In the laboratory, Mg (atomization enthalpy at 298 K, not 0 K, 298 K) shows a cohesive energy of 147.1 kJ/mol.
In the laboratory, Ca (atomization enthalpy at 298 K, 298 K) shows a cohesive energy of 178 kJ/mol.